Values from experiment

compound & method & density [g/cm³] \\
\hline
UO2SeO4(H2O)4 (C2/c) & experiment & 3.67 \\
(NH4)2SeBr6 (298 K) & experiment & 3.326 \\
XeRuF11 (298 K) & experiment & 3.79 \\
FePbZn(AsO4)2(H2O) (tsumcorite, monoclinic) & experiment & 5.2 \\
Hg2F2 (288 K) & experiment & 8.73 \\
Zn4Be3Si3O12S (P-43n, genthelvite, calculated from X-ray cell) & experiment & 3.64 \\
As2S2 (α, 293 K) & experiment & 3.51 \\
Pr2Fe17 (R-3m, Th2Zn17 type, X-ray density) & experiment & 7.711 \\
Mg (polycrystal, extruded at 350 C) & experiment & 1.74 \\
Na (P63/mmc, hcp, 5 K) & experiment & 1.0095 \\
Al(OH)3 (gibbsite, average for mineral) & experiment & 2.4 \\
KAl3Si3O10(OH)2 (muscovite) & experiment & 2.78 \\
CaCrO4 (I41/amd, chromatite, X-ray density from cell) & experiment & 3.142 \\
MgI2 (P-3m1, CdI2 type) & experiment & 4.43 \\
Nd2O2SO4 (directly measured, not X-ray density) & experiment & 6.1 \\
Cu0.7Zn0.3 & experiment & 8.56 \\